Reported measurements

Experiments find that NaCl(H2O)2 (incongruent) has a melting point of 0.1 °C.
Experiments find that Pt3Sb2 (incongruent, peritectic) has a melting point of 732 °C.